By experiment, one obtains for LaB6 (load 0.98 N, flux-grown, (110) of needles and (100) of plates) a Vickers hardness of 25.7 GPa.

By experiment, one obtains for Al2O3 (ceramic, grain size 5 um) a Vickers hardness of 17.2 GPa.

Measurements on TiB2 yield a Vickers hardness of 29.4 GPa.

Measurements on NbC yield a Vickers hardness of 24.7 GPa.

By experiment, one obtains for Al6Si2O13 (ceramic, mullite, grain-growth annealed (M-75), load 0.98 N) a Vickers hardness of 12.1 GPa.

Measurements on Nb (1073 K) yield a Vickers hardness of 0.6376 GPa.

Measurements on V3Ge (Pm-3n, A15) yield a Vickers hardness of 9.7 GPa.

Measurements on Al2O3 (ceramic, sintered, specific gravity 3.6-3.7) yield a Vickers hardness of 25 GPa.